Values from experiment

formula, source, thermal conductivity [W/(m K)]
"H2 (solid, para + 0.5% ortho, 10 K)", experimental, 3
Al (873 K), experimental, 215
"TiC (Fm-3m, NaCl type)", experimental, 24
"TiO2 (ceramic, 3-7% porosity, 373 K)", experimental, 6.3
"Bi2Te3 (bulk reference, approximate value, along c, 298 K)", experimental, 0.5
"TaBe12 (polycrystal, 1366 K)", experimental, 33.7
KBr (100 K), experimental, 12
"ZrSiO4 (I41/amd, zircon, 373 K)", experimental, 6.69
NbB (300 K), experimental, 15.6
"Hf (from smoothed fit to data, 200 K)", experimental, 24.005
"CeO2 (ceramic, bulk density 6.20 g/cm3, not fully dense, 366 K)", experimental, 10.9
"SrY2O4 (approximate value, 1273 K)", experimental, 3.8
NaCl (300 K), experimental, 6.615
"TiC (approximate value, 1773 K)", experimental, 30
"Fe0.988Si0.012 (0.6 wt% Si, 273 K)", experimental, 46
"SiC (ceramic, substrate ceramic)", experimental, 250
"Si3N4 (ceramic, typical sintered body)", experimental, 45
"In1.81Sn0.19O3 (film, bixbyite, 200 nm polycrystalline film, through thickness, sputtered in 1.0% O2, composition from target)", experimental, 5.3
"Al2O3 (ceramic, 99.5% pure alumina, 423 K)", experimental, 25
"Si3N4 (ceramic, hot-pressed, rough typical value)", experimental, 35
Al (273 K), experimental, 235
"Al2O3 (ceramic, 99.9% purity, 3.92 g/cm3, grain size 3 um)", experimental, 35
"MgAl2O4 (spinel, average of literature measurements, mostly 20-35 C, 298 K)", experimental, 11.8
"Mg2Al4Si5O18 (ceramic, cordierite, dense ceramic)", experimental, 3
U (973 K), experimental, 40
"Pt (fcc, 298 K)", experimental, 70
Pd (291 K), experimental, 70.42
"Mo (wire annealed at 200 C, 273 K)", experimental, 139
CaLa4(SiO4)3O (along a), experimental, 1.9
NaCl (298 K), experimental, 7.1
"TiO2 (ceramic, 1473 K)", experimental, 3.3
"Al3Mg2 (β, 300 K)", experimental, 34